Experimental results

formula, source, unit cell
"K2Pd3SnS6 (powder, hexagonal)", lab-measured, "a = 7.09 Å, c = 13.02 Å"
"K2UO4 (I4/mmm, α)", lab-measured, "a = 4.335 Å, c = 13.13 Å"